Values from experiment

## Cu (Fm-3m, fcc)
Lab-measured results
density: 8935 kg/m³

## PuO2 (Fm-3m, CaF2 type, theoretical density, 298 K)
Lab-measured results
density: 11460 kg/m³

## SiC
Lab-measured results
density: 3180 kg/m³

## SiO2 (amorphous, fused silica)
Lab-measured results
density: 2194 kg/m³